- Ag (at 633 nm): refractive index (experimental) 0.065
- PbMoO4 (wulfenite, red light, along c): refractive index (experimental) 2.3
- LiGaO2 (at 1064 nm, greatest principal value): refractive index (experimental) 1.7
- CsI (film, at 550 nm): refractive index (experimental) 1.8
- CaWO4 (at 400 nm): refractive index (experimental) 1.9
- TiO2 (P42/mnm, at 750 nm, rutile, along c): refractive index (experimental) 2.8
- ZnS (F-43m, at 2400 nm, β, 298 K): refractive index (experimental) 2.3
- MgF2 (film, visible, coating design wavelength 550 nm): refractive index (experimental) 1.4